InP (deep acceptor, approximate, for Mn) | measured | defect level above the valence band 0.3 eV
GaN (film, acceptor, C on N site, for C) | measured | defect level above the valence band 0.85 eV